PbGeS3 is characterized by a gap of 2.57 eV. SrGeOSe2 (E_g = 3.16 eV) is a wide-gap material.